Values from experiment

| compound | Poisson's ratio, experimental |
|---|---|
| K2SO4 | 0.27 |